As measured, La (Im-3m, γ, bcc, W type, phase stable above 1141 K) is found to have a unit cell of a = 4.265 Å.
InGaCuO4 (R-3m, (1,1)-type) was studied experimentally, and its unit cell equals a = 3.35 Å.
PuPt2 (Fd-3m, cubic Laves phase (MgCu2 type)) was studied experimentally, and its unit cell equals a = 7.652 Å.
KPbPS4 (orthorhombic) was studied experimentally, and its unit cell equals a = 17.045 Å, b = 6.66 Å, c = 6.473 Å.
Li0.13SnNbS3 (orthorhombic) was studied experimentally, and its unit cell equals c = 11.8 Å.
As measured, Sc5Si3 (P63/mcm, Mn5Si3 type, 298 K) is found to have a unit cell of c = 5.812 Å.
(Cu0.5C0.5)Ba2Ca3Cu4O11 (P4/mmm, oxygen content 11+δ) was studied experimentally, and its unit cell equals a = 3.855 Å, c = 17.93 Å.
Cu(UO2)2(PO4)2(H2O)12 (I4/mmm, torbernite, natural) was studied experimentally, and its unit cell equals a = 7.06 Å.